| Crystal | Energy gap (eV) |
|---|---|
| Pb2GeS4 | 2.29 |
| Pb7Sb8S19 | 1.4 |